Laboratory data

According to lab measurements, SiC (P63mc, 4H, donor, for Cr) has a defect level below the conduction band of 0.15 eV.
According to lab measurements, GaN (Fe-related level, for Fe) has a defect level below the conduction band of 0.94 eV.
In the laboratory, Ge (donor, 3e15 Sb per cm3, low compensation, for Sb) shows a defect level below the conduction band of 0.0098 eV.
In the laboratory, C (Fd-3m, diamond, donor, for N) shows a defect level below the conduction band of 1.6 eV.
According to lab measurements, Si (singly ionized S centre, for S) has a defect level below the conduction band of 0.61 eV.
According to lab measurements, Gd3Ga5O12 (3+ ground state, optical photoionization threshold, approximate, for Ce) has a defect level below the conduction band of 2.8 eV.
In the laboratory, Si (Fd-3m, diamond, donor, for As) shows a defect level below the conduction band of 0.054 eV.
In the laboratory, Ge (double donor, (+/2+), M2/M3 centres, for self-interstitial) shows a defect level below the conduction band of 0.05 eV.
In the laboratory, Si (approximate value, electron-irradiated P-doped, for P-vacancy complex) shows a defect level below the conduction band of 0.4 eV.
In the laboratory, Ge (donor, for As) shows a defect level below the conduction band of 0.014 eV.
In the laboratory, GaAs (shallow donor, low concentration, for Se) shows a defect level below the conduction band of 0.006 eV.
In the laboratory, Si (donor, substitutional, implanted, annealed 700-800 C, for Sb) shows a defect level below the conduction band of 0.039 eV.